Values from experiment

- Pb2Ga2S5 (orthorhombic): unit cell (measured) a = 12.407 Å
- Y2.867Fe4.6Si0.4O12 (Ia-3d, garnet, nominal composition, cation-deficient): unit cell (measured) a = 12.337 Å